Experiments find that YSi (approximate, 573 to 703 K) has a linear thermal expansion coefficient of 8 10⁻⁶/K.
Experiment gives Mn (83 to 273 K) a linear thermal expansion coefficient of 15.9 10⁻⁶/K.
Experiments find that HfW1.70V0.30O7.85 (cubic, 350 to 573 K) has a linear thermal expansion coefficient of -3.4 10⁻⁶/K.
Experiment gives Al2O3 (along c, 273 to 1200 K) a linear thermal expansion coefficient of 8.65 10⁻⁶/K.
Experiment gives ZrB2 (along a, 300 to 1000 K) a linear thermal expansion coefficient of 6.6 10⁻⁶/K.
Experiment gives P (white (α-P4)) a linear thermal expansion coefficient of 124.5 10⁻⁶/K.
Experiment gives Si3N4 (amorphous, 298 K) a linear thermal expansion coefficient of 1.6 10⁻⁶/K.
Experiment gives (Al2O3)1.74(GeO2) (ceramic, germanium mullite, 300 to 1073 K) a linear thermal expansion coefficient of 4.7 10⁻⁶/K.
Experiments find that CaCO3 (R-3c, calcite, approximate value, along a) has a linear thermal expansion coefficient of -3 10⁻⁶/K.
Experiment gives CoSi (298 K) a linear thermal expansion coefficient of 10 10⁻⁶/K.
Experiments find that Al2SiO5 (Pnma, sillimanite, 298 to 873 K) has a linear thermal expansion coefficient of 4.6 10⁻⁶/K.
Experiments find that Ti (polycrystal, commercially typical pure metal) has a linear thermal expansion coefficient of 9.54 10⁻⁶/K.